By experiment, one obtains for Au (commercial high purity, 298 K) a linear thermal expansion coefficient of 14.2 10⁻⁶/K.

By experiment, one obtains for ZrC (cubic) a linear thermal expansion coefficient of 6.3 10⁻⁶/K.

By experiment, one obtains for Cu3BiO2(SeO3)2Cl (francisite, along a) a linear thermal expansion coefficient of 9 10⁻⁶/K.

Measurements on Mg (hexagonal) yield a linear thermal expansion coefficient of 27.1 10⁻⁶/K.

By experiment, one obtains for Cu (oxygen-free copper, 99% Cu) a linear thermal expansion coefficient of 16.9 10⁻⁶/K.

By experiment, one obtains for CuCl (F-43m, sphalerite) a linear thermal expansion coefficient of 12.1 10⁻⁶/K.

By experiment, one obtains for Ti (99.0% purity, 293 to 1144 K) a linear thermal expansion coefficient of 10.3 10⁻⁶/K.

Measurements on Mg (in the basal plane, 10 K) yield a linear thermal expansion coefficient of 0.05 10⁻⁶/K.

Measurements on Ca (800 K) yield a linear thermal expansion coefficient of 33.6 10⁻⁶/K.

Measurements on Si (Fd-3m, diamond, 300 K) yield a linear thermal expansion coefficient of 2.8 10⁻⁶/K.

By experiment, one obtains for MoSi2 (ceramic, 291 to 1255 K) a linear thermal expansion coefficient of 9.18 10⁻⁶/K.

Measurements on ZrB2 (along a) yield a linear thermal expansion coefficient of 6.9 10⁻⁶/K.

Measurements on Y3Al5O12 (Ia-3d, garnet, doped with 1 at.% Nd, along [111], 273 to 523 K) yield a linear thermal expansion coefficient of 7.8 10⁻⁶/K.

Measurements on Si4Al2O2N6 (ceramic, β-sialon) yield a linear thermal expansion coefficient of 3 10⁻⁶/K.

Measurements on Gd3Sc2Ga3O12 (Cr-doped) yield a linear thermal expansion coefficient of 7.39 10⁻⁶/K.

By experiment, one obtains for S (rhombic, 323 to 351 K) a linear thermal expansion coefficient of 86.33 10⁻⁶/K.

Measurements on Sn (rolled) yield a linear thermal expansion coefficient of 21 10⁻⁶/K.

By experiment, one obtains for SiC (α (hexagonal), 298 to 1773 K) a linear thermal expansion coefficient of 5.48 10⁻⁶/K.

Measurements on HfMo2O8 (P-31c, powder, trigonal (α), along a, 298 to 973 K) yield a linear thermal expansion coefficient of -6.42 10⁻⁶/K.

Measurements on ZrO2 (P42/nmc, polycrystal, tetragonal, transformed cubic single crystal, first cycle, 1463 to 1773 K) yield a linear thermal expansion coefficient of 9.93 10⁻⁶/K.

By experiment, one obtains for Al (293 to 673 K) a linear thermal expansion coefficient of 26.4 10⁻⁶/K.

Measurements on Al (polycrystal, hard-drawn wire, 293 K) yield a linear thermal expansion coefficient of 24 10⁻⁶/K.

By experiment, one obtains for Al2O3 (ceramic, 99% Al2O3 ceramic, bulk density 3.90 g/cm3, 298 to 973 K) a linear thermal expansion coefficient of 8 10⁻⁶/K.

Measurements on Al6Si2O13 (ceramic, mullite, along c, 1573 to 1873 K) yield a linear thermal expansion coefficient of 5.9 10⁻⁶/K.

By experiment, one obtains for SiO2 (amorphous, type II silica glass, 273 to 1273 K) a linear thermal expansion coefficient of 0.458 10⁻⁶/K.

By experiment, one obtains for SiO2 (amorphous, vitreous, 293 to 1523 K) a linear thermal expansion coefficient of 0.5 10⁻⁶/K.

Measurements on Ru (polycrystal, 286 to 305 K) yield a linear thermal expansion coefficient of 6.8 10⁻⁶/K.

By experiment, one obtains for La3Ga5.5Nb0.5O14 (langasite type, in the basal plane) a linear thermal expansion coefficient of 6.67 10⁻⁶/K.

Measurements on LiBr (173 K) yield a linear thermal expansion coefficient of 42.2 10⁻⁶/K.

By experiment, one obtains for V (1073 K) a linear thermal expansion coefficient of 10.9 10⁻⁶/K.

By experiment, one obtains for MgO (293 K) a linear thermal expansion coefficient of 10.3 10⁻⁶/K.

By experiment, one obtains for MgO (Fm-3m, NaCl type) a linear thermal expansion coefficient of 13.8 10⁻⁶/K.